Laboratory data

formula	transition pressure (measured) [GPa]
Cs (Cs-V, to Cs-VI (hcp))	72
Am (Am(III), to Am(IV), structure undetermined in this study, 298 K)	15